Experimental results

Fe2Al9Si4O22(OH)2 (staurolite, 298 K) by measurement -> density 3.8 g/cm³
Fe2O3 (298 K) by measurement -> density 5.2 g/cm³
BN (hexagonal) by measurement -> density 2.3 g/cm³
MgSe (Fm-3m, halite type) by measurement -> density 4.3 g/cm³
Ca2FeAlO5 (brownmillerite, listed as specific gravity) by measurement -> density 3.8 g/cm³
CoAs3 (skutterudite, natural mineral) by measurement -> density 6.5 g/cm³
BaSO4 (rhombic) by measurement -> density 4.5 g/cm³
BaMnO4 (Pnma) by measurement -> density 4.8 g/cm³
SrO by measurement -> density 5.1 g/cm³
NH4NO2 (solid, printed as specific gravity) by measurement -> density 1.7 g/cm³
SrEr2Se4 (Pnma, CaFe2O4 type) by measurement -> density 6.4 g/cm³
Ti4AlN3 by measurement -> density 4.8 g/cm³
Cr (Im-3m, bcc, 293 K) by measurement -> density 7.2 g/cm³
YVO4 (Nd-doped laser crystal) by measurement -> density 4.2 g/cm³
CeO2 (fcc) by measurement -> density 7.2 g/cm³
Na4AlBeSi4O12Cl (tugtupite, mean specific gravity of gem material) by measurement -> density 2.4 g/cm³